Laboratory data

Task: give the experimental result for KAl3Si3O10(OH)2 (muscovite, along [010]).
Answer: longitudinal speed of sound 8.03 km/s

Q: What longitudinal speed of sound has been measured for Fe?
A: 6 km/s.

Q: What longitudinal speed of sound has been measured for Fe (Im-3m, polycrystal, bcc)?
A: 5.925 km/s.

Q: What longitudinal speed of sound has been measured for NaBr (Fm-3m, polycrystal, NaCl structure, derived from elastic constants and density, VRH average)?
A: 3.33 km/s.

Task: give the experimental result for SrCl2 (Fm-3m, fluorite, isotropic Hill average from single-crystal elastic constants, 298 K).
Answer: longitudinal speed of sound 4.284 km/s

Q: What longitudinal speed of sound has been measured for Cd (plate (bulk) velocity)?
A: 2.78 km/s.

Q: What longitudinal speed of sound has been measured for W?
A: 5.18 km/s.

Q: What longitudinal speed of sound has been measured for BP (F-43m, zincblende, along [100])?
A: 10 km/s.

Q: What longitudinal speed of sound has been measured for SiO2 (α-quartz, along [100], 298 K)?
A: 5.61 km/s.

Task: give the experimental result for La1.8Sr0.2CuO4 (ceramic, 300 K).
Answer: longitudinal speed of sound 5.2 km/s

Q: What longitudinal speed of sound has been measured for Hg2Cl2 (I4/mmm, tetragonal, along [110], 300 K)?
A: 2.08 km/s.

Q: What longitudinal speed of sound has been measured for Pb2MoO5 (along X)?
A: 2.96 km/s.

Task: give the experimental result for SiO2 (quartz, natural).
Answer: longitudinal speed of sound 5.74 km/s

Q: What longitudinal speed of sound has been measured for Zn (plate (bulk) velocity)?
A: 4.17 km/s.

Q: What longitudinal speed of sound has been measured for CaGeO3 (polycrystal, garnet, sample density 4.35 g/cm3)?
A: 6.97 km/s.

Q: What longitudinal speed of sound has been measured for RbI (Fm-3m, polycrystal, B1)?
A: 2.24 km/s.